Reported measurements

Q: What magnetic order has been measured for MnFe2O4 (spinel)?
A: ferrimagnetic.

Q: What magnetic order has been measured for Fe2TiAl?
A: ferromagnetic.

Q: What magnetic order has been measured for TmCo2B2C?
A: ferromagnetic.

Task: give the experimental result for CoFeNiAl0.25Cr (Fm-3m, polycrystal, fcc, 5 K).
Answer: magnetic order ferromagnetic

Q: What magnetic order has been measured for Ni3B2O6 (Pnnm, orthorhombic)?
A: antiferromagnetic.

Task: give the experimental result for DyAl2 (Fd-3m, polycrystal, MgCu2 type, arc-melted).
Answer: magnetic order ferromagnetic

Task: give the experimental result for NdFeO3 (Pnma, weak ferromagnetism from spin canting).
Answer: magnetic order antiferromagnetic

Q: What magnetic order has been measured for Fe1.6Sn (P63/mmc, NiAs type (B8))?
A: ferromagnetic.

Task: give the experimental result for UN (Fm-3m, rock salt, collinear).
Answer: magnetic order antiferromagnetic

Task: give the experimental result for La0.5Ca0.5MnO3 (perovskite, CE-type, charge and orbital ordered).
Answer: magnetic order antiferromagnetic

Q: What magnetic order has been measured for SrEu2Fe2O7?
A: antiferromagnetic.

Q: What magnetic order has been measured for TbSb (Fm-3m, NaCl type, type II)?
A: antiferromagnetic.

Q: What magnetic order has been measured for PrRh2Ge2?
A: antiferromagnetic.

Task: give the experimental result for Cu0.37Mn0.83Al0.80 (Pm-3m, κ, CsCl type).
Answer: magnetic order ferrimagnetic

Q: What magnetic order has been measured for GdFeO3 (orthorhombic distorted perovskite, Fe spins slightly canted, weak ferromagnetism)?
A: antiferromagnetic.

Q: What magnetic order has been measured for DyCoO3 (Pnma)?
A: antiferromagnetic.